| composition | static permittivity, lab-measured |
|---|---|
| BaZr0.20Ti0.80O3 (film, perovskite, polycrystalline 0.4 um film on Pt/Ti/SiO2/Si, zero field, low frequency, 293 K) | 641 |
| NiWO4 (component 11, at 5-500 kHz, along a, 298 K) | 17.4 |
| Pb(TaO3)2 (ceramic, orthorhombic, small-signal, approximate, 298 K) | 300 |
| Ca5Ta2Ti0.7Zr0.3O12 (ceramic, at microwave frequencies) | 36 |
| Nd2Zr2O7 (ceramic) | 23.4 |
| BeO (ceramic, at 1 MHz, 99% BeO, 2.9 g/cm3, 298 K) | 6.8 |
| LiTaO3 (unclamped, in the basal plane) | 53.6 |
| LiNbO3 (clamped, congruent, 0.625 mol% ZrO2, along a, 298 K) | 61 |
| Y3Fe5O12 (at 10 GHz, microwave ferrite substrate, 298 K) | 15.5 |
| SiO2 (amorphous, silica) | 3.8 |
| KNbO3 (orthorhombic mm2, unclamped, along x2) | 1000 |
| Li2Ti0.76Mg0.08Nb0.16O3 (ceramic, rock salt structure, microwave frequency, approximate) | 21 |
| GeS (along b, 298 K) | 29.5 |
| ZnO (along c) | 8.57 |
| Li0.4825Co0.035Fe2.4825O4 (ceramic, spinel, at 15 MHz, sintered at 950 C) | 13.6 |
| LiH3(SeO3)2 (monoclinic, along b, 298 K) | 13 |